- Cr2Si2Te6: Curie temperature (measured) 32 K
- Nd0.5Ca0.25Sr0.25MnO3 (Pnma, approximate, below charge ordering): Curie temperature (measured) 150 K
- Nd0.2Gd0.3Sr0.395Ba0.105CoO3 (rhombohedral perovskite): Curie temperature (measured) 181 K
- Mn4N (Pm-3m, antiperovskite, ferrimagnetic ordering temperature, called Neel temperature): Curie temperature (measured) 745 K
- AlCMn3 (perovskite type): Curie temperature (measured) 275 K
- GdFe2 (amorphous, approximate, sputtered): Curie temperature (measured) 500 K
- Ni0.80Fe0.20: Curie temperature (measured) 843 K
- Fe76Al24 (approximate value): Curie temperature (measured) 770 K
- Fe3Cr: Curie temperature (measured) 893 K
- Sr2CrWO6 (perovskite): Curie temperature (measured) 458 K
- Cu0.5Ni0.5 (quenched): Curie temperature (measured) 38.8 K
- Tb (antiferromagnetic above this, up to the Néel temperature): Curie temperature (measured) 220 K
- Fe5GeTe2 (film, 12 nm thick, MBE grown): Curie temperature (measured) 293 K
- Ca2FeMoO6 (P21/c): Curie temperature (measured) 380 K
- FePd (P4/mmm, L1_0): Curie temperature (measured) 750 K
- Fe (film, 2.5 monolayers thick on Au(100)): Curie temperature (measured) 521 K
- Na5V3F14 (chiolite): Curie temperature (measured) 21 K
- Gd: Curie temperature (measured) 295 K
- NiFe2O4 (Fd-3m, spinel): Curie temperature (measured) 860 K
- Na2CoFeF7 (weberite type): Curie temperature (measured) 80 K
- CrO2 (P42/mnm, rutile, approximate): Curie temperature (measured) 400 K
- NiMnSb (CaF2 type): Curie temperature (measured) 750 K
- YCo3: Curie temperature (measured) 284 K
- ErRh4B4 (magnetic transition, not a simple ferromagnet): Curie temperature (measured) 0.93 K